Measured properties

Measurements on Pd (integral heat, almost independent of coverage, for CO) yield a heat of adsorption of 40 kcal/mol.
Measurements on W (gas phase, for CO) yield a heat of adsorption of 82 kcal/mol.
By experiment, one obtains for Mo (film, initial heat, evaporated metal film where possible, for H2) a heat of adsorption of 40 kcal/mol.
By experiment, one obtains for Ni (per O atom relative to free atom, averaged, densest face, for O) a heat of adsorption of 112 kcal/mol.
By experiment, one obtains for W ((100) face, desorption activation energy at zero coverage, most strongly bound β3 state, for CO) a heat of adsorption of 75 kcal/mol.
Measurements on CuCl (for C2H4) yield a heat of adsorption of 8.3 kcal/mol.
Measurements on Pd (initial heat, per mole H2, for H2) yield a heat of adsorption of 28 kcal/mol.
Measurements on Fe ((110) face, for H2) yield a heat of adsorption of 27 kcal/mol.